Na (extrapolated to 0 K, 0 K) was studied experimentally, and its elastic constant C44 equals 5.9 GPa.

As measured, Fe0.951Si0.049 (adiabatic, 298 K) is found to have an elastic constant C44 of 122 GPa.

CaO (cubic) was studied experimentally, and its elastic constant C44 equals 81 GPa.

As measured, Ti0.47V0.53 (bcc) is found to have an elastic constant C44 of 41 GPa.

As measured, ZnS (β) is found to have an elastic constant C44 of 46 GPa.

Cd (P63/mmc, hcp, adiabatic, 300 K) was studied experimentally, and its elastic constant C44 equals 20 GPa.

As measured, Al2O3 (1800 K) is found to have an elastic constant C44 of 107 GPa.

Te (trigonal) was studied experimentally, and its elastic constant C44 equals 31 GPa.

As measured, BaTiO3 (cubic, 423 K) is found to have an elastic constant C44 of 108 GPa.

As measured, YbAgGe (P-62m, zero magnetic field, 4.2 K) is found to have an elastic constant C44 of 34 GPa.

Be (hexagonal, 75 K) was studied experimentally, and its elastic constant C44 equals 166 GPa.

Si3N4 (P63/m, β, gas-pressure sintered polycrystal, single-crystal constants derived from X-ray elastic constants via Kröner model) was studied experimentally, and its elastic constant C44 equals 117 GPa.

As measured, Tl2Cd2(SO4)3 is found to have an elastic constant C44 of 20 GPa.

As measured, Be3Al2Si6O18 (beryl, 298 K) is found to have an elastic constant C44 of 66 GPa.

Mn0.45Zn0.50Fe2.05O4 (298 K) was studied experimentally, and its elastic constant C44 equals 88 GPa.

Cu (from elastic measurements) was studied experimentally, and its elastic constant C44 equals 75 GPa.

As measured, Ti0.47V0.53 (Im-3m, β (bcc)) is found to have an elastic constant C44 of 41 GPa.

As measured, W is found to have an elastic constant C44 of 151 GPa.

Cs (Im-3m, bcc, 4.2 K) was studied experimentally, and its elastic constant C44 equals 1.6 GPa.

Mg2Si (300 K) was studied experimentally, and its elastic constant C44 equals 46 GPa.

As measured, O2 (γ-O, 54.4 K) is found to have an elastic constant C44 of 0.28 GPa.

As measured, PbMoO4 (wulfenite, 298 K) is found to have an elastic constant C44 of 27 GPa.

As measured, Cu (298 K) is found to have an elastic constant C44 of 76 GPa.

W (cubic, 773 K) was studied experimentally, and its elastic constant C44 equals 155 GPa.

RbCl was studied experimentally, and its elastic constant C44 equals 4.8 GPa.

CaCO3 (aragonite) was studied experimentally, and its elastic constant C44 equals 41 GPa.

CaAl2Si2O8 (anorthite, 298 K) was studied experimentally, and its elastic constant C44 equals 24 GPa.

As measured, Fe (Im-3m, bcc, paramagnetic, above Curie point, 1173 K) is found to have an elastic constant C44 of 99 GPa.

NaBrO3 (298 K) was studied experimentally, and its elastic constant C44 equals 15 GPa.

As measured, SiC (hexagonal (4H, 6H), one value given for both 4H and 6H) is found to have an elastic constant C44 of 169 GPa.

Ne (fcc, 6 K) was studied experimentally, and its elastic constant C44 equals 0.93 GPa.

As measured, Ti (hexagonal, 623 K) is found to have an elastic constant C44 of 40 GPa.